Measurements on NaCl (isothermal, 300 K) yield a bulk modulus of 23.84 GPa.
Measurements on Ti (isothermal) yield a bulk modulus of 105.1 GPa.
By experiment, one obtains for ThO2 (from single-crystal elastic constants, 298 K) a bulk modulus of 193 GPa.
By experiment, one obtains for CdSe a bulk modulus of 53 GPa.
Measurements on SiO2 (P42/mnm, stishovite, isothermal, with pressure derivative taken as 5-6, 298 K) yield a bulk modulus of 280 GPa.
By experiment, one obtains for Pb0.9765Tl0.0235 (from single-crystal elastic constants, 296 K) a bulk modulus of 44.7 GPa.
Measurements on GdH3 (hcp, pressure derivative fixed at 4) yield a bulk modulus of 80 GPa.
By experiment, one obtains for VN (Fm-3m, film, B1, film on MgO substrate, may not reflect bulk value) a bulk modulus of 268 GPa.
Measurements on RbBr (220 K) yield a bulk modulus of 14.4 GPa.
Measurements on Al (Fm-3m, fcc) yield a bulk modulus of 72.1 GPa.
Measurements on InP yield a bulk modulus of 72.7 GPa.
By experiment, one obtains for SiC (polycrystal, cubic, polycrystal average from single-crystal data, 293 K) a bulk modulus of 210 GPa.
By experiment, one obtains for Al2O3 (R-3c, powder, corundum, minor contaminant compressed within PON, nonhydrostatic, 298 K) a bulk modulus of 234 GPa.
Measurements on Al (Fm-3m, fcc, 298 K) yield a bulk modulus of 72.2 GPa.
Measurements on Mg1.84Fe0.16SiO4 (wadsleyite (β), adiabatic) yield a bulk modulus of 170.8 GPa.
Measurements on Cu yield a bulk modulus of 137.8 GPa.
Measurements on MgO (isothermal) yield a bulk modulus of 159.9 GPa.
Measurements on PbF2 (Fm-3m, fluorite, from stiffness constants) yield a bulk modulus of 61.07 GPa.
Measurements on Cs (measurement temperature between 1 and 300 K) yield a bulk modulus of 2 GPa.
By experiment, one obtains for NaCl (isothermal, 450 K) a bulk modulus of 21.6 GPa.
Measurements on SnO2 (P42/mnm, rutile, isothermal, Hill average from single-crystal constants, 298 K) yield a bulk modulus of 211.73 GPa.
By experiment, one obtains for SiO2 (stishovite, isothermal) a bulk modulus of 281 GPa.
By experiment, one obtains for K2SnCl6 a bulk modulus of 14.3 GPa.
By experiment, one obtains for Cu (from single-crystal elastic constants, 300 K) a bulk modulus of 137.1 GPa.
By experiment, one obtains for LaS (fcc monochalcogenide) a bulk modulus of 83 GPa.
Measurements on Fe0.905Co0.095 (pressure derivative assumed 4) yield a bulk modulus of 171 GPa.
Measurements on BaF2 (Ni2In type) yield a bulk modulus of 133 GPa.
Measurements on C (P63/mmc, graphite) yield a bulk modulus of 36 GPa.
By experiment, one obtains for GeO2 (P42/mnm, rutile, isothermal, K' assumed 4) a bulk modulus of 265 GPa.
By experiment, one obtains for RbBr (Fm-3m, NaCl type, mean cation polyhedral modulus, equals crystal's by symmetry) a bulk modulus of 13.8 GPa.
Measurements on CaO (lime, isothermal) yield a bulk modulus of 112 GPa.
By experiment, one obtains for Sb (298 K) a bulk modulus of 42 GPa.